Measured properties

Task: give the experimental result for MgCO3 (O 1s, for O).
Answer: core-level binding energy 532.5 eV

Q: What core-level binding energy has been measured for Fe3Si (Fe 2p, for Fe)?
A: 708.5 eV.

Task: give the experimental result for Sr (L1 (2s), for Sr).
Answer: core-level binding energy 2216 eV

Task: give the experimental result for Co3O4 (2p1/2, Co3+ component, C 1s at 284.3 eV, for Co).
Answer: core-level binding energy 794.34 eV

Q: What core-level binding energy has been measured for CdTe (film, 3d5/2, 2.4 um film, relative to Fermi level, for Cd)?
A: 405.1 eV.

Q: What core-level binding energy has been measured for FeS1.6Se0.4 (powder, 2p3/2, for Fe)?
A: 707.3 eV.

Q: What core-level binding energy has been measured for CuFeS2 (chalcopyrite, Cu 2p main peak, unleached mineral surface, C 1s at 284.6 eV, for Cu)?
A: 932.25 eV.

Q: What core-level binding energy has been measured for SnO2 (film, 3d3/2, nanocrystalline sol-gel film, for Sn)?
A: 495.56 eV.

Q: What core-level binding energy has been measured for SiC (P63mc, (0001) face, 6H, Si 2p, relative to valence band maximum, not Fermi level, for Si)?
A: 99.7 eV.

Task: give the experimental result for SrRuO3 (film, 3p3/2, Ru-deficient film, for Ru).
Answer: core-level binding energy 464.3 eV

Task: give the experimental result for La0.6Sr0.4MnO3 (powder, 1s, lattice oxygen component, for O).
Answer: core-level binding energy 529.3 eV

Task: give the experimental result for Sc (3p3/2, for Sc).
Answer: core-level binding energy 28.3 eV

Q: What core-level binding energy has been measured for Yb2Hf2O7 (4f, ionization energy from vacuum level, lower-energy peak, for Hf)?
A: 24.4 eV.

Q: What core-level binding energy has been measured for FeOOH (goethite, O 1s, higher of two components, for O)?
A: 531.8 eV.

Task: give the experimental result for K2TaF7 (F 1s, for F).
Answer: core-level binding energy 685.3 eV

Q: What core-level binding energy has been measured for Zr2CoH2 (3d5/2, relative to Fermi level, for Zr)?
A: 179.7 eV.